{"formula": "Mg(OH)2 (hexagonal, 298 K)", "source": "measured", "density [g/cm³]": 2.36}